Table 1. Band gap of some solids
Material	Eg (eV)
copper zinc tin selenide (Cu2ZnSnSe4)	1.0
ZnEuGeS4	2.26